Q: What static permittivity has been measured for BeO (ceramic, 99.5% BeO, dense, at 1 MHz, 298 K)?
A: 6.4.

Task: give the experimental result for LiTaO3 (along 47° Y).
Answer: static permittivity 42.7

Task: give the experimental result for SiO2 (amorphous, film, reactively sputtered film).
Answer: static permittivity 3.8

Task: give the experimental result for Al2O3 (R-3c, sapphire, microwave frequency, in the basal plane, 300 K).
Answer: static permittivity 9.39

Q: What static permittivity has been measured for Mg3Pr4Al44O75 (ceramic, magnetoplumbite, microwave, nominal composition, minor unknown phase, 298 K)?
A: 14.5.

Task: give the experimental result for SiO2 (quartz, along c).
Answer: static permittivity 4.73

Q: What static permittivity has been measured for BaCl2(H2O)2?
A: 9.

Q: What static permittivity has been measured for SiO2 (amorphous, low audio frequency, 298 K)?
A: 3.8.